Measured properties

## Nb2C (β, S(298.15 K) - S(0 K), zero-point entropy not included, 298.15 K)
Experimental results
standard entropy: 64 J/(mol K)

## Cd (hcp, 298 K)
Experimental results
standard entropy: 52 J/(mol K)

## CsBrO3 (298 K)
Experimental results
standard entropy: 162 J/(mol K)

## KAlSiO4 (kalsilite, 298.15 K)
Experimental results
standard entropy: 133 J/(mol K)

## Ca2SiO4 (β, 298 K)
Experimental results
standard entropy: 128 J/(mol K)

## As2S3 (orpiment, 298 K)
Experimental results
standard entropy: 164 J/(mol K)

## Ca (298 K)
Experimental results
standard entropy: 42 J/(mol K)

## AgO (298 K)
Experimental results
standard entropy: 58 J/(mol K)

## Al2O3(H2O)3 (298 K)
Experimental results
standard entropy: 137 J/(mol K)

## WO2 (298 K)
Experimental results
standard entropy: 50 J/(mol K)

## Ba3Al2O6 (298 K)
Experimental results
standard entropy: 301 J/(mol K)

## Pb5Bi18Se32 (298 K)
Experimental results
standard entropy: 2740 J/(mol K)

## CaMg2 (γ, 298 K)
Experimental results
standard entropy: 104 J/(mol K)

## UO2 (298.15 K)
Experimental results
standard entropy: 77 J/(mol K)

## CaSiO3 (α, 298 K)
Experimental results
standard entropy: 87 J/(mol K)

## P4O10 (298 K)
Experimental results
standard entropy: 223 J/(mol K)